Q: What unit cell has been measured for SrTiO3 (Pm-3m, cubic perovskite)?
A: a = 3.91 Å.

Task: give the experimental result for BaSnF4 (powder).
Answer: unit cell c = 11.336 Å

Q: What unit cell has been measured for UPTe (pseudo-tetragonal cell, monoclinic distortion, 120 K)?
A: a = 4.101 Å, c = 16.971 Å.

Task: give the experimental result for CoAs2 (arsenopyrite, 298 K).
Answer: unit cell b = 5.868 Å

Task: give the experimental result for KMgSO4Cl(H2O)3 (kainite).
Answer: unit cell a = 19.75 Å, b = 16.24 Å

Task: give the experimental result for Na4SnSe4 (tetragonal).
Answer: unit cell a = 8.165 Å

Task: give the experimental result for MgAl2O4 (Fd-3m, spinel, quenched from 1073 K).
Answer: unit cell a = 8.083 Å

Task: give the experimental result for Pr2Pb3Sn3S12 (orthorhombic).
Answer: unit cell a = 3.945 Å, b = 20.071 Å, c = 11.702 Å

Task: give the experimental result for FeSe2 (marcasite type).
Answer: unit cell a = 4.791 Å, c = 3.575 Å

Task: give the experimental result for V4O9 (a=b cell, Z=4, 298 K).
Answer: unit cell a = 8.215 Å, c = 10.32 Å

Q: What unit cell has been measured for Sm2(SO4)3(H2O)8 (monoclinic)?
A: a = 18.351 Å, b = 6.77 Å, c = 13.59 Å.

Task: give the experimental result for GaN (F-43m, zincblende).
Answer: unit cell a = 4.531 Å